Reported measurements

## K2SnF6(H2O)
Lab-measured results
density: 3 g/cm³

## As (gray arsenic (α))
Lab-measured results
density: 5.7 g/cm³

## Ag2O (293 to 298 K)
Lab-measured results
density: 7.1 g/cm³

## (H3O)Ce(SO4)2(H2O) (P21/c)
Lab-measured results
density: 3.1 g/cm³

## Gd3Al2
Lab-measured results
density: 6.5 g/cm³

## KCl (sylvite, from specific gravity)
Lab-measured results
density: 2 g/cm³

## TiO2 (Pbca, brookite)
Lab-measured results
density: 4.1 g/cm³

## Cd3Sb2 (monoclinic)
Lab-measured results
density: 7.1 g/cm³

## ZnSO4(H2O)1 (298 K)
Lab-measured results
density: 3.2 g/cm³

## Fe3Al (ordered body centered cubic)
Lab-measured results
density: 6.7 g/cm³

## MgCO3(H2O)5 (lansfordite)
Lab-measured results
density: 1.7 g/cm³

## Nd (α, hexagonal, 293 K)
Lab-measured results
density: 7 g/cm³